Experiments find that MgS (Fm-3m, NaCl type) has a zone-centre LO phonon of 430 cm⁻¹. Experiments find that ZnS has a zone-centre LO phonon of 350 cm⁻¹. Experiments find that CeO2 (Fm-3m, fluorite) has a zone-centre LO phonon of 585 cm⁻¹. Experiment gives YbS (Fm-3m, 77 K) a zone-centre LO phonon of 276 cm⁻¹. Experiment gives CdSe (P63mc, wurtzite, A1, 298 K) a zone-centre LO phonon of 210 cm⁻¹. Experiments find that SrO (approximate, from high-frequency cut-off) has a zone-centre LO phonon of 487 cm⁻¹. Experiment gives GaAs (F-43m, zincblende, undoped, high-resistivity, 298 K) a zone-centre LO phonon of 292.77 cm⁻¹. Experiments find that InN (P63mc, film, wurtzite, A1, textured film on ceramic) has a zone-centre LO phonon of 585 cm⁻¹. Experiment gives Al0.2Ga0.8N (film, A1, along c) a zone-centre LO phonon of 775.8 cm⁻¹. Experiments find that AlN (P63mc, wurtzite, A1, 300 K) has a zone-centre LO phonon of 886 cm⁻¹. Experiment gives RbI a zone-centre LO phonon of 103 cm⁻¹. Experiment gives CaS a zone-centre LO phonon of 342 cm⁻¹. Experiments find that InSb (ZnS structure, 4 K) has a zone-centre LO phonon of 197 cm⁻¹. Experiment gives InP (seen by magnetophonon resonance in GaInAs-InP superlattice) a zone-centre LO phonon of 349 cm⁻¹. Experiment gives CaO a zone-centre LO phonon of 577 cm⁻¹. Experiments find that InSb has a zone-centre LO phonon of 196 cm⁻¹. Experiments find that AlSb (ZnS structure) has a zone-centre LO phonon of 345 cm⁻¹. Experiments find that EuO (Fm-3m) has a zone-centre LO phonon of 435 cm⁻¹. Experiments find that GaSb has a zone-centre LO phonon of 240.3 cm⁻¹. Experiment gives ZnTe (ZnS structure) a zone-centre LO phonon of 206 cm⁻¹. Experiment gives Cd0.04Zn0.96Te (gap mode of Cd, not main mode, 293 K) a zone-centre LO phonon of 154.3 cm⁻¹. Experiments find that CdTe0.94Se0.06 (local mode of Se, not main mode, 293 K) has a zone-centre LO phonon of 174.6 cm⁻¹. Experiment gives Al0.15Ga0.85N (film, E1, strained on GaN, in the basal plane) a zone-centre LO phonon of 775.1 cm⁻¹. Experiment gives ZnSe (F-43m, zincblende, 298 K) a zone-centre LO phonon of 250 cm⁻¹.